Pb(Ni0.3333Nb0.6667)0.5Ti0.345Zr0.155O3 (ceramic, perovskite, composition near morphotropic phase boundary) by measurement -> piezoelectric coefficient d33 900 pC/N
Pb0.85Ca0.13Sr0.02Ti0.98Fe0.02O3 (ceramic, poled at 6 kV/mm) by measurement -> piezoelectric coefficient d33 84 pC/N
BaTiO3 (perovskite, approximate value) by measurement -> piezoelectric coefficient d33 190 pC/N
Bi0.47Na0.4512Ag0.0188Ba0.06TiO3 (ceramic, poled ceramic, 298 K) by measurement -> piezoelectric coefficient d33 162 pC/N
AlN (P63mc, wurtzite, 298 K) by measurement -> piezoelectric coefficient d33 5.53 pC/N
BaTiO3 (ceramic, 4 mol% LiF sintering aid, approximate) by measurement -> piezoelectric coefficient d33 270 pC/N
Na0.44K0.04Bi0.48Ba0.04TiO3 (ceramic, morphotropic phase boundary composition) by measurement -> piezoelectric coefficient d33 170 pC/N
Pb0.6Bi0.4Ti0.75Zn0.15Fe0.1O3 (ceramic, approximate, poled at 180 C and 7 kV/mm, low poling activity) by measurement -> piezoelectric coefficient d33 2 pC/N
Ba0.96Ca0.04Ti0.95Zr0.05O3 (ceramic) by measurement -> piezoelectric coefficient d33 338 pC/N
CaBi4Ti4O15 (ceramic, 298 K) by measurement -> piezoelectric coefficient d33 13.9 pC/N
Na0.5Bi0.5TiO3 (ceramic, perovskite) by measurement -> piezoelectric coefficient d33 58 pC/N
Pb0.965Sr0.035(Sc0.5Nb0.5)0.08(Mg0.3333Nb0.6667)0.16(Ni0.3333Nb0.6667)0.26Zr0.135Ti0.365O3 (ceramic, perovskite, poled ceramic) by measurement -> piezoelectric coefficient d33 940 pC/N
Bi4Ti2.98V0.02O12.01 by measurement -> piezoelectric coefficient d33 20 pC/N
Pb(Ti0.46Zr0.54)O3 (ceramic, rhombohedral perovskite, poled ceramic) by measurement -> piezoelectric coefficient d33 152 pC/N
PbZr0.52Ti0.48O3 (ceramic, tetragonal perovskite, bulk sputtering target) by measurement -> piezoelectric coefficient d33 407 pC/N
LiNbO3 by measurement -> piezoelectric coefficient d33 6 pC/N
BaTi0.9Hf0.1O3 (ceramic, rhombohedral, 298 K) by measurement -> piezoelectric coefficient d33 185 pC/N
AlN (P63mc, wurtzite, bulk value derived from thin-film measurement) by measurement -> piezoelectric coefficient d33 5.6 pC/N
Bi0.62Pb0.38Mg0.31Ti0.69O3 (ceramic, sintered at 1075 C) by measurement -> piezoelectric coefficient d33 237 pC/N
Pb(Zn0.333Nb0.667)0.5(Zr0.47Ti0.53)0.5O3 (ceramic, perovskite, poled ceramic sintered at 1150 C, near morphotropic phase boundary) by measurement -> piezoelectric coefficient d33 425 pC/N
Ba0.85Ca0.15Ti0.9Zr0.1O3 (ceramic, Li2CO3 sintering aid, sintered at 1260 C) by measurement -> piezoelectric coefficient d33 436 pC/N
K0.287Na0.691Li0.022Nb0.870Ta0.063Sb0.067O3 (along [001]) by measurement -> piezoelectric coefficient d33 732 pC/N
Bi0.5Na0.5TiO3 (ceramic, rhombohedral perovskite, 298 K) by measurement -> piezoelectric coefficient d33 72.9 pC/N
K0.455Na0.455Li0.05Ag0.04Nb0.95Ta0.05O3 (ceramic, perovskite, 298 K) by measurement -> piezoelectric coefficient d33 200 pC/N